Reported measurements

Researchers measured Th2Fe7 (P63/mmc, Ce2Ni7 type, 0 K) and found that its saturation moment per atom is 1.1 μB.
Researchers measured GdMn2 (Fd-3m, MgCu2 type) and found that its saturation moment per atom is 0.33 μB.
Researchers measured LuCo4B and found that its saturation moment per atom is 0.36 μB.
Researchers measured Fe16N2 (α'' tetragonal) and found that its saturation moment per atom is 2.1 μB.